Laboratory data

formula, source, bond length [Å]
"CuO (C2/c, tenorite, for Cu-O)", measured, 1.95
"H3PO3 (Pna21, P-OH single bond, for P-O)", measured, 1.55
"NaH2AsO4(H2O) (deuterated, As to non-hydroxyl O, shorter bond, for As-O)", measured, 1.655
"KF (Fm-3m, NaCl structure, for K-F, 298 K)", measured, 2.672